Experimental results

[experimental] Mn3O4 (I41/amd, hausmannite (α, tetragonal distorted spinel), tetrahedral Mn site, for Mn-O): bond length = 2.07 Å
[experimental] K2MoO(O2)F4(H2O) (terminal oxygen, for Mo-O): bond length = 1.642 Å